Experimental results

According to lab measurements, NiS (P63/mmc, NiAs type) has a unit cell of a = 3.439 Å, c = 5.348 Å.
According to lab measurements, Tl2Mo6Te6 (P63/m) has a unit cell of a = 9.434 Å.
According to lab measurements, Ti2Nb10O29 (orthorhombic) has a unit cell of a = 28.5 Å, b = 3.805 Å, c = 20.51 Å.
In the laboratory, KPb(BP2O8) (I-42d) shows a unit cell of a = 7.146 Å, c = 13.892 Å.
In the laboratory, Y2Fe14B shows a unit cell of a = 8.76 Å, c = 12 Å.
According to lab measurements, Ag6Si2O7 (monoclinic) has a unit cell of a = 10.264 Å, b = 5.259 Å, c = 8.052 Å.
In the laboratory, BaAl2Si2O8 (paracelsian) shows a unit cell of a = 8.58 Å, b = 9.583 Å, c = 9.08 Å.
According to lab measurements, PbLu2Se4 (CaFe2O4 type) has a unit cell of b = 14.59 Å, c = 4.07 Å.
According to lab measurements, V (99.972% V, 293 K) has a unit cell of a = 3.024 Å.
In the laboratory, NdP5O14 (monoclinic I) shows a unit cell of a = 8.771 Å, b = 9.012 Å, c = 13.057 Å.
In the laboratory, In(OH)3 (ReO3 type) shows a unit cell of a = 7.92 Å.
In the laboratory, La(Mn0.5Ir0.5)O3 (Fm-3m, (NH4)3FeF6 type) shows a unit cell of a = 7.86 Å.
According to lab measurements, Na2TbO3 (R-3m, α-NaFeO2 type) has a unit cell of a = 3.35 Å, c = 16.41 Å.
According to lab measurements, K3Fe2Se4 has a unit cell of a = 7.433 Å, b = 11.341 Å, c = 12.016 Å.
In the laboratory, MoO2 (monoclinic) shows a unit cell of a = 5.6 Å, b = 4.86 Å, c = 5.63 Å.
In the laboratory, C (Fd-3m, diamond) shows a unit cell of a = 3.562 Å.
In the laboratory, Mn0.33NbS2 (P6322) shows a unit cell of a = 5.782 Å, c = 12.598 Å.
According to lab measurements, Ga3Ni2 (P-3m1, D5_13 type) has a unit cell of a = 4.06 Å, c = 4.9 Å.
According to lab measurements, KAl3(SO4)2(OH)6 (alunite) has a unit cell of a = 6.982 Å, c = 17.32 Å.
In the laboratory, V9O17 (triclinic, P-1 cell, 298 K) shows a unit cell of a = 5.418 Å, b = 7.009 Å, c = 45.213 Å.
In the laboratory, TaFeTe4 (α, after heating to 450 °C, coexisting with β phase) shows a unit cell of a = 12.444 Å.
According to lab measurements, ErRhIn has a unit cell of a = 7.461 Å, c = 3.837 Å.
According to lab measurements, Sb2O4 (cervantite, orthorhombic) has a unit cell of a = 5.424 Å, b = 11.76 Å, c = 4.804 Å.
According to lab measurements, CaSnS3 (film, orthorhombic) has a unit cell of a = 6.687 Å, b = 7.084 Å.